Values from experiment

Researchers measured TiO2 (powder, anatase, undoped, sol-gel, calcined at 400 C, from absorption edge, UV-vis diffuse reflectance, 298 K) and found that its optical gap is 3.24 eV.